[measured] ScOsB2 (orthorhombic LuRuB2 type): unit cell = a = 5.647 Å, b = 5.178 Å, c = 6.184 Å
[measured] Cu2Mo6S6O2: unit cell = a = 9.69 Å, c = 10.19 Å
[measured] Pu6Fe (I4/mcm, U6Mn type): unit cell = a = 10.404 Å, c = 5.355 Å
[measured] LaOF (P-421m): unit cell = a = 4.091 Å, c = 5.837 Å
[measured] IrSn1.5S1.5 (cubic): unit cell = a = 8.706 Å
[measured] URu2Si2 (I4/mmm, ThCr2Si2 type): unit cell = a = 4.121 Å
[measured] PtS2 (hexagonal): unit cell = a = 3.544 Å, c = 5.029 Å
[measured] La2CaB10O19: unit cell = a = 11.043 Å, b = 6.563 Å, c = 9.129 Å